{"formula": "KFe2S3 (Cmcm, at 640 nm, rasvumite, R2, polished section)", "source": "measured", "reflectance [%]": 26.3}
{"formula": "CuFeS2 (I-42d, at 370 nm, chalcopyrite, mean, unpolarised light, natural ore grains)", "source": "measured", "reflectance [%]": 12.3}
{"formula": "V (at 1060 nm, listed for 0.9-1.1 um band)", "source": "measured", "reflectance [%]": 64.5}
{"formula": "Ir0.9Os0.1 (at 472 nm, cubic, natural osmiridium, 10% Os)", "source": "measured", "reflectance [%]": 75.8}
{"formula": "Cr (Im-3m, at 300 nm, bcc)", "source": "measured", "reflectance [%]": 67}
{"formula": "Fe3O4 (Fd-3m, at 600 nm, magnetite)", "source": "measured", "reflectance [%]": 21}
{"formula": "Ag2AsS2 (P2/c, at 540 nm, dervillite)", "source": "measured", "reflectance [%]": 22.2}
{"formula": "KCl (at 500 nm, 298 K)", "source": "measured", "reflectance [%]": 4}